Measured properties

## SiC (4H, 300 K)
Experimental results
Young's modulus: 501 GPa

## Ti (polycrystal, commercially pure 99.5 wt%, annealed, 298 K)
Experimental results
Young's modulus: 102 GPa

## Cu (along [111])
Experimental results
Young's modulus: 193 GPa

## BN (cubic)
Experimental results
Young's modulus: 890 GPa

## Cs (bcc)
Experimental results
Young's modulus: 1.8 GPa

## CoCrMnNi
Experimental results
Young's modulus: 171 GPa

## BeO (ceramic, sintered, 5% porosity)
Experimental results
Young's modulus: 310 GPa

## CsBr (polycrystal, Hill average computed from single-crystal elastic constants, 260 K)
Experimental results
Young's modulus: 23 GPa

## Si (literature value, 1043 K)
Experimental results
Young's modulus: 120 GPa

## C (amorphous, film, amorphous carbon (a-C), sputtered a-C coating, -150 V bias, sp3 fraction dependent)
Experimental results
Young's modulus: 343 GPa

## Al (polycrystal, 533 K)
Experimental results
Young's modulus: 59 GPa

## SiC (polycrystal, CVD, typical value, process dependent)
Experimental results
Young's modulus: 465 GPa